Experimental results

As measured, SrRuO3 (perovskite, pseudocubic lattice parameter) is found to have a unit cell of a = 3.94 Å. Pu (ε, bcc) was studied experimentally, and its unit cell equals a = 3.64 Å. Sr3Bi(PO4)3 (I-43d, powder, eulytite) was studied experimentally, and its unit cell equals a = 10.2 Å. Te (hexagonal, 298 K) was studied experimentally, and its unit cell equals a = 4.46 Å, c = 5.93 Å. LaBa2Cu3O7 (ceramic, tetragonal) was studied experimentally, and its unit cell equals a = 3.91 Å, c = 11.73 Å. CdUO4 (powder, β, orthorhombic Cmmm) was studied experimentally, and its unit cell equals a = 7.02 Å, b = 6.85 Å, c = 3.51 Å. As measured, VO2 (P42/mnm, rutile, high-temperature, 573 K) is found to have a unit cell of a = 4.56 Å, c = 2.87 Å. FeSbS (arsenopyrite type, 298 K) was studied experimentally, and its unit cell equals a = 6.02 Å, b = 5.93 Å, c = 6.02 Å. Si (Fd-3m, diamond, 99.97% pure, 298 K) was studied experimentally, and its unit cell equals a = 5.43 Å. Au2AlZr3 (Fd-3m, powder, Ti2Ni type, sample almost single phase) was studied experimentally, and its unit cell equals a = 12.27 Å. Np (orthorhombic, 298 K) was studied experimentally, and its unit cell equals a = 4.72 Å. As measured, ZrGe (FeB type) is found to have a unit cell of a = 7.08 Å, b = 3.9 Å, c = 5.4 Å. Zn3(PO4)2(H2O)4 (hopeite) was studied experimentally, and its unit cell equals a = 10.55 Å, b = 18.2 Å, c = 5.03 Å. As measured, Nb0.756Al0.244 (Pm-3n, A15, Al content inferred from lattice parameter) is found to have a unit cell of a = 5.18 Å. V3P (tetragonal) was studied experimentally, and its unit cell equals a = 9.4 Å, c = 4.75 Å. As measured, Co2B (tetragonal) is found to have a unit cell of a = 5.01 Å, c = 4.22 Å. PrNiIn (P-62m, Fe2P type) was studied experimentally, and its unit cell equals a = 7.54 Å, c = 3.95 Å. As measured, Mn (film, bcc, slightly tetragonally distorted, Mn layers in Fe/Mn multilayers on Ge(001)) is found to have a unit cell of a = 2.86 Å, c = 2.79 Å. As measured, NiAs2 (orthorhombic, polymorph with c = 3.537 A) is found to have a unit cell of a = 4.79 Å, b = 5.79 Å. As measured, Zr2InN (hexagonal) is found to have a unit cell of a = 3.27 Å, c = 14.83 Å. Na3Sc(SO4)3(H2O)5 (P63, hexagonal) was studied experimentally, and its unit cell equals a = 9.55 Å, c = 9.91 Å. As measured, Mn2Si2O6 (primitive clinopyroxene) is found to have a unit cell of a = 9.86 Å, b = 9.18 Å, c = 5.3 Å. As measured, NO (monoclinic, N2O2 dimers, 98 K) is found to have a unit cell of a = 6.68 Å, b = 3.96 Å, c = 6.55 Å. As measured, Cu0.851Si0.149 (Im-3m, β, W type) is found to have a unit cell of a = 2.85 Å.